compound & method & band gap [eV] \\
\hline
GaAs0.08Sb0.92 (polycrystal, photoconductivity, 100 K) & experiment & 0.74 \\
Sm2Ge2Se7 & experiment & 1.68 \\